composition, source, melting point [°C]
Na2SO4(H2O)10, measured, 31